Experimental results

Co (for H, 873 to 1423 K) by measurement -> activation energy of diffusion 0.52 eV
Ag (Fm-3m, fcc, first term of two-exponential fit, for Ag, 550 to 1228 K) by measurement -> activation energy of diffusion 1.77 eV
Ti (for N) by measurement -> activation energy of diffusion 2.3 eV
CdTe (saturated Cd pressure, for In, 773 to 1123 K) by measurement -> activation energy of diffusion 2.21 eV
Ni (above the Curie point, best fit to collected data, for H) by measurement -> activation energy of diffusion 0.42 eV
KBr (without irradiation, for Mg, 673 to 923 K) by measurement -> activation energy of diffusion 0.39 eV
Ge (for Li, 573 to 773 K) by measurement -> activation energy of diffusion 0.57 eV
HfO2 (ceramic, monoclinic, tracer diffusion, impurity-containing ceramic, for O) by measurement -> activation energy of diffusion 0.48 eV